Experimental results

composition & method & thermal conductivity [W/(m K)] \\
\hline
W (fiber, 381 um diameter) & experiment & 168 \\
InP (500 K) & experiment & 32 \\
MgO (Fm-3m, periclase, 373 K) & experiment & 34.33 \\
SrTiO3 (along [100], 80 K) & experiment & 18 \\
Yb3Ga5O12 (garnet, 300 K) & experiment & 6.5 \\
In0.914Pb0.086 (approximate value, 194 K) & experiment & 41 \\
Bi (100 K) & experiment & 16.4 \\
Al2O3 (ceramic, α, sintered, 373 K) & experiment & 26 \\